K₂CsSb
Band gap: 1.0 eV

potassium vanadium antimonide
Band gap: 0 eV

Nb₃Sb
Band gap: 0 eV

RbSb
Band gap: 0.88 eV